Values from experiment

Q: What Debye temperature has been measured for KCl (from specific heat between 1/2 and 3/4 of the Debye temperature, calorimetric)?
A: 230 K.

Q: What Debye temperature has been measured for Y3Al5O12?
A: 750 K.

Q: What Debye temperature has been measured for MoS2 (determined at T near half the Debye temperature, calorimetric)?
A: 290 K.

Q: What Debye temperature has been measured for Nb (from low-temperature heat capacity, calorimetric)?
A: 275 K.

Task: give the experimental result for Bi (from measurements near half the Debye temperature).
Answer: Debye temperature 120 K

Task: give the experimental result for Ge (diffraction, 293 K).
Answer: Debye temperature 290 K

Task: give the experimental result for Ru (resistivity).
Answer: Debye temperature 500 K

Q: What Debye temperature has been measured for C (Fd-3m, diamond, for 0 K, elastic)?
A: 2246 K.

Q: What Debye temperature has been measured for Ni (Fm-3m, fcc)?
A: 472 K.

Task: give the experimental result for Zn.
Answer: Debye temperature 213 K

Q: What Debye temperature has been measured for Mo (limit as T approaches 0 K)?
A: 450 K.

Q: What Debye temperature has been measured for PbSe (cubic)?
A: 138 K.

Task: give the experimental result for LiF (below 20 K, average of several reported values).
Answer: Debye temperature 729 K

Task: give the experimental result for Kr (solid).
Answer: Debye temperature 72 K

Task: give the experimental result for Yb0.1Co4Sb12 (filled skutterudite, nominal filling, 7.6% void occupancy found, calorimetric).
Answer: Debye temperature 281 K

Task: give the experimental result for Ti (calorimetric).
Answer: Debye temperature 380 K

Task: give the experimental result for Th (from heat capacity near T = half theta, calorimetric).
Answer: Debye temperature 140 K

Task: give the experimental result for Sn (Fd-3m, α (diamond)).
Answer: Debye temperature 240 K

Q: What Debye temperature has been measured for La0.7Sr0.3MnO3 (calorimetric)?
A: 450 K.

Task: give the experimental result for RbBr (low-temperature limit, near 0 K, calorimetric).
Answer: Debye temperature 131 K

Q: What Debye temperature has been measured for Tl (fitted to heat capacity curve, calorimetric)?
A: 96 K.

Task: give the experimental result for Dy (calorimetric, 0 K).
Answer: Debye temperature 172 K

Q: What Debye temperature has been measured for Ca (limit as T approaches 0 K)?
A: 230 K.

Task: give the experimental result for BAs (F-43m, zincblende).
Answer: Debye temperature 800 K